{"formula": "Nd", "source": "experimental", "transverse speed of sound [m/s]": 1440}
{"formula": "SiO2 (amorphous)", "source": "experimental", "transverse speed of sound [m/s]": 3700}
{"formula": "Cu (along [100])", "source": "experimental", "transverse speed of sound [m/s]": 2901}
{"formula": "Zn4Si2O7(OH)2(H2O) (hemimorphite, single observed shear mode, near a-b plane; along = direction cosines, along [-0.998,-0.042,0.040], 298 K)", "source": "experimental", "transverse speed of sound [m/s]": 2694}